Experimental results

[lab-measured] Sr(Ga0.5Re0.5)O3 (Fm-3m, (NH4)3FeF6 type): unit cell = a = 7.84 Å